Measured properties

[experimental] Cu2S (α, cubic f.c.): melting point = 1402 K
[experimental] LiBr: melting point = 823 K
[experimental] Mg3Bi2: melting point = 1093 K
[experimental] Hg (solid, lower limit of tabulated liquid range): melting point = 234 K